Laboratory data

As measured, RbBr (Fm-3m, rock salt, Hill average of measured single-crystal constants, 300 K) is found to have a shear modulus of 6.35 GPa.

As measured, Y1.82Th0.09O2.91 (ceramic, single-phase Y2O3 + 9 mol% ThO2, under 1% porosity, 1360 K) is found to have a shear modulus of 58.22 GPa.

As measured, Ti2AlC (P63/mmc) is found to have a shear modulus of 118 GPa.

As measured, Ti (approximate engineering value) is found to have a shear modulus of 41 GPa.

KPb2Cl5 (P21/c, monoclinic, G55 component) was studied experimentally, and its shear modulus equals 11.1 GPa.

As measured, Al (Fm-3m, polycrystal, A1 (fcc)) is found to have a shear modulus of 27.2 GPa.

Si (Fd-3m, diamond, in the (111) plane, 298 K) was studied experimentally, and its shear modulus equals 67 GPa.

As measured, TiZrHfBeNi (amorphous) is found to have a shear modulus of 38.7 GPa.

As measured, PbTe (Fm-3m, rock salt) is found to have a shear modulus of 21.1 GPa.

As measured, LiTaO3 (trigonal, Hill average of measured adiabatic single-crystal elastic constants, 298 K) is found to have a shear modulus of 92.02 GPa.

As measured, Mg2SiO4 (polycrystal, β) is found to have a shear modulus of 110 GPa.

Li (quasi-isotropic, 298 K) was studied experimentally, and its shear modulus equals 3.35 GPa.

As measured, HfB2 (hexagonal, average shear modulus) is found to have a shear modulus of 236 GPa.

As measured, MgSiO3 (R-3, ilmenite, isotropic aggregate (VRH), 298 K) is found to have a shear modulus of 132 GPa.

AlB12 was studied experimentally, and its shear modulus equals 163 GPa.

BN (cubic, isotropic average) was studied experimentally, and its shear modulus equals 409 GPa.

As measured, B (vapour-deposited filament, typical value, about 5 Hz, strain amplitude 2e-6, 298 K) is found to have a shear modulus of 140 GPa.

Bi was studied experimentally, and its shear modulus equals 13 GPa.

TiB2 (hexagonal, average shear modulus) was studied experimentally, and its shear modulus equals 259 GPa.

Ag (Fm-3m, fcc, annealed, 298 K) was studied experimentally, and its shear modulus equals 28 GPa.

As measured, TiBe12 (ceramic) is found to have a shear modulus of 127 GPa.

C60 (Fm-3m, fcc, 298 K) was studied experimentally, and its shear modulus equals 3.75 GPa.

SiC (ceramic, typical polycrystalline ceramic, density 3.16 g/cm3) was studied experimentally, and its shear modulus equals 181 GPa.

As measured, Fe is found to have a shear modulus of 85 GPa.

As measured, AgBr (Fm-3m, rock salt, Hill average of single-crystal constants, 298 K) is found to have a shear modulus of 8.89 GPa.

As measured, W is found to have a shear modulus of 159.3 GPa.

As measured, Fe (polycrystal, Armco iron, commercial purity) is found to have a shear modulus of 81.4 GPa.

As measured, Cu (polycrystal, worked, 291 K) is found to have a shear modulus of 45.5 GPa.

As measured, ZrC (298 K) is found to have a shear modulus of 172 GPa.

As measured, W (apparently single-crystal C44, not polycrystal average) is found to have a shear modulus of 151 GPa.

CsBr (polycrystal, cubic, polycrystal average from single-crystal data, 293 K) was studied experimentally, and its shear modulus equals 8.8 GPa.

Re (polycrystal) was studied experimentally, and its shear modulus equals 180 GPa.